composition & method & band gap [eV] \\
\hline
CdTe (film, as deposited) & experiment & 1.54 \\